Measured properties

Cs2PtCl6 (powder, cubic) | experimental | unit cell a = 10.19 Å
YBaLaCu3O7.56 (tetragonal 1-2-3) | experimental | unit cell a = 3.86 Å, c = 11.55 Å
Bi2MoO6 (γ, koechlinite) | experimental | unit cell a = 5.5 Å
VSi2 (P6222, hexagonal, CrSi2 type) | experimental | unit cell a = 4.56 Å, c = 6.36 Å
Ta2Si (tetragonal) | experimental | unit cell a = 6.1 Å
LiNbO3 (hexagonal axes) | experimental | unit cell a = 5.15 Å, c = 13.86 Å
Zr0.925Rh0.075 (β-Zr) | experimental | unit cell a = 3.54 Å
LaMg2Ni9 | experimental | unit cell a = 4.92 Å, c = 23.88 Å
Al4Cu9 (P-43m, γ brass, Al4Cu9 type) | experimental | unit cell a = 8.7 Å
MgAl2(PO4)2(OH)2(H2O)8 (gordonite) | experimental | unit cell a = 5.25 Å, b = 10.53 Å, c = 6.97 Å
Ga0.05In0.95Sb (polycrystal) | experimental | unit cell a = 6.45 Å
Cs6W5P2O23(H2O)7.5 (173 K) | experimental | unit cell a = 13.01 Å, b = 15.97 Å, c = 17.09 Å
GaAsO4 (trigonal, quartz form, 173 K) | experimental | unit cell a = 4.99 Å, c = 11.38 Å
TaSe2 (3R) | experimental | unit cell a = 3.43 Å
AmFe2 (Fd-3m, C15 Laves (MgCu2 type)) | experimental | unit cell a = 7.3 Å
ZnP2 (ZnP2 type) | experimental | unit cell a = 5.08 Å, c = 18.69 Å
Ni10P3Sn5 (T3, Ni10P3Sn5 type, triclinic) | experimental | unit cell b = 8.38 Å
NiO (Fm-3m, NaCl-type, pseudocubic, slight rhombohedral distortion below Neel temperature, 298 K) | experimental | unit cell a = 4.18 Å
(Cr0.53Fe0.47)1.20Sb (P63/mmc, partially filled Ni2In type) | experimental | unit cell a = 4.14 Å, c = 5.38 Å
K2ZrF6 (monoclinic) | experimental | unit cell a = 6.58 Å, b = 11.4 Å, c = 6.94 Å
Rh2P (Fm-3m, anti-fluorite, 298 K) | experimental | unit cell a = 5.5 Å
Ca3Co4O9 (ceramic, misfit-layered) | experimental | unit cell a = 4.83 Å, c = 10.83 Å
Mn3N2 (tetragonal) | experimental | unit cell a = 2.97 Å, c = 12.13 Å
NH4NO3 (IV) | experimental | unit cell a = 5.72 Å, b = 5.46 Å, c = 4.95 Å
MnO (Fm-3m, NaCl type, 298 K) | experimental | unit cell a = 4.45 Å
Ga2Te3 | experimental | unit cell a = 5.91 Å
CrB (orthorhombic) | experimental | unit cell a = 2.97 Å
SmO (powder, fcc, recovered from high-pressure synthesis, exact stoichiometry not established) | experimental | unit cell a = 4.94 Å
KAl3Si3O10(OH)2 (muscovite 1M) | experimental | unit cell a = 5.21 Å, b = 8.99 Å, c = 10.28 Å
Na2ZnGe2S6 (monoclinic) | experimental | unit cell a = 7.28 Å
Fe2P2S6 | experimental | unit cell a = 5.93 Å, b = 10.28 Å, c = 6.72 Å
Cu3Se2 (P-421m, umangite) | experimental | unit cell a = 6.4 Å, c = 4.28 Å